Si (high-purity, 600 K) | experimental | thermal conductivity 0.619 W/(cm K)
C (Fd-3m, diamond, CVD diamond, 293 K) | experimental | thermal conductivity 21 W/(cm K)
Al (highly purified specimen, 600 K) | experimental | thermal conductivity 2.31 W/(cm K)
Ge (diamond, 300 K) | experimental | thermal conductivity 0.61 W/(cm K)
Mo (at least 99.9% pure, 2600 K) | experimental | thermal conductivity 0.825 W/(cm K)
ZrO2 (ceramic, 8-10% porosity, slip-cast and fired, 818.2 K) | experimental | thermal conductivity 0.018 W/(cm K)
KCl (298 K) | experimental | thermal conductivity 0.071 W/(cm K)
W (2000 K) | experimental | thermal conductivity 1 W/(cm K)